composition	magnetic order (measured)
UPt3 (P63/mmc, MgCd3 type, highly reduced moment, superconducting below 0.5 K)	antiferromagnetic
FeF3 (R-3c, canted, weak ferromagnetic moment)	antiferromagnetic